Experimental results

Task: give the experimental result for CaF2 (Fm-3m, at 894.4 nm, fluorite, synthetic crystal, 297 K).
Answer: refractive index 1.4297

Q: What refractive index has been measured for Si (film, at 500 nm)?
A: 4.3.

Q: What refractive index has been measured for Ca2SiO4 (at 589 nm, α, along c)?
A: 1.738.

Q: What refractive index has been measured for Na4Al2Si6O17(H2O) (at 589 nm, ussingite, least principal value)?
A: 1.504.

Q: What refractive index has been measured for Sc2O3 (film, infrared)?
A: 1.85.

Q: What refractive index has been measured for LaBr3 (Ce-doped)?
A: 2.1.

Q: What refractive index has been measured for CePO4 (at 589 nm, monazite, natural mineral, middle principal value)?
A: 1.787.

Task: give the experimental result for Na4Mg9Al4Cl12(OH)22 (at 589 nm, koenenite, in the basal plane).
Answer: refractive index 1.52

Task: give the experimental result for MnSO4(H2O)4 (at 589 nm, greatest principal value, 298 K).
Answer: refractive index 1.522

Task: give the experimental result for Si2N2O (Cmc21, at 589 nm, sinoite, greatest principal value).
Answer: refractive index 1.855

Q: What refractive index has been measured for W (at 633 nm)?
A: 3.6412.

Task: give the experimental result for MnSiO3 (at 589 nm, rhodonite, middle principal value).
Answer: refractive index 1.737

Task: give the experimental result for KVO3 (at 589 nm, greatest principal value).
Answer: refractive index 1.901

Q: What refractive index has been measured for Tl3AsSe3 (n_infinity, electronic long-wavelength limit, in the basal plane)?
A: 3.35.

Task: give the experimental result for Zn (P63/mmc, at 550 nm, hcp).
Answer: refractive index 1.19

Task: give the experimental result for HgS (at 750 nm, rhombohedral, along c).
Answer: refractive index 3.0896

Task: give the experimental result for TlBr (at 440 nm, thin-film databook value).
Answer: refractive index 2.65

Q: What refractive index has been measured for AlO(OH) (at 589 nm, boehmite, middle principal value)?
A: 1.655.

Q: What refractive index has been measured for Ca10(PO4)6F2 (at 589 nm, apatite, in the basal plane)?
A: 1.633.

Q: What refractive index has been measured for SiO2 (amorphous, at 10600 nm)?
A: 2.22.

Task: give the experimental result for BeSO4(H2O)4 (at 589 nm, tetragonal, along c, 298 K).
Answer: refractive index 1.44

Q: What refractive index has been measured for Y3Al5O12 (at 808 nm, Nd-doped)?
A: 1.822.

Task: give the experimental result for Mg4(CO3)3(OH)2(H2O)3 (at 589 nm, hydromagnesite, greatest principal value).
Answer: refractive index 1.545

Task: give the experimental result for CsNiF3 (at 589 nm, middle principal value).
Answer: refractive index 1.4784